Values from experiment

As measured, AlSb (F-43m, zincblende, 298.15 K) is found to have a formation enthalpy of -50.4 kJ/mol.

FeO (wustite, 298 K) was studied experimentally, and its formation enthalpy equals -272 kJ/mol.